Experimental results

| compound | thermal conductivity [W/(m K)], lab-measured |
|---|---|
| BN (ceramic, hot-pressed, perpendicular to pressing direction, 573 K) | 28.9 |
| Cu (373 to 393 K) | 395 |
| Si3N4 (ceramic, hot-pressed, typical supplier value, may contain oxide additives) | 29.3 |
| CaMgSi2O6 (polycrystal, diopside, average over crystal orientations, 298 K) | 5.02 |
| Al2O3 (1200 K) | 7 |
| SiC (ceramic, α, pressureless-sintered dense commercial ceramic) | 83 |
| ThO2 (ceramic, sintered, zero porosity, 400 K) | 8.2 |
| Tl2ZrTe3 (cubic, 373 K) | 0.39 |
| ReSi1.75 (lattice part, 300 K) | 5.5 |
| In0.914Pb0.086 (approximate value, 77 K) | 24 |
| Au (approximate value, 294 K) | 294 |
| Mn0.93Ti0.07O (Fm-3m, ceramic, NaCl type, lattice part, 300 K) | 3 |
| Al23O27N5 (Fd-3m, spinel, 1000 K) | 5.8 |